Measured properties

formula, source, heat capacity [J/(mol K)]
"Be (polycrystal, grades I-70-H and I-220-H, 298 K)", lab-measured, 17.35